Laboratory data

- Ca2BaSi3O9 (P-1, walstromite, synthetic): density (measured) 3.73 g/cm³
- BaPtBr6(H2O)10 (monoclinic, 298 K): density (measured) 3.71 g/cm³
- K2Sn(OH)6 (given as specific gravity): density (measured) 3.3 g/cm³
- ZnAl2Te4 (I-4, defect chalcopyrite, structure uncertain): density (measured) 4.95 g/cm³
- Be (fibre or wire, given as specific gravity): density (measured) 1.83 g/cm³
- CuInSe2 (F-43m, zincblende (high-temperature)): density (measured) 5.55 g/cm³
- CuCl2(H2O)2: density (measured) 2.53 g/cm³
- CsRh(SO4)2(H2O)12 (yellow octahedral crystals): density (measured) 2.238 g/cm³
- BeAl2O4 (theoretical density): density (measured) 3.69 g/cm³
- C60: density (measured) 1.72 g/cm³
- ThB66: density (measured) 2.92 g/cm³
- CaB3O4(OH)3(H2O) (colemanite, 298 K): density (measured) 2.419 g/cm³
- PtAs2 (Pa-3): density (measured) 10.8 g/cm³
- Na3Fe(PO4)(CO3) (P21/m, bonshtedtite): density (measured) 3.05 g/cm³
- MoB2: density (measured) 7.988 g/cm³
- Li6VCl8 (Fm-3m, powder): density (measured) 2.28 g/cm³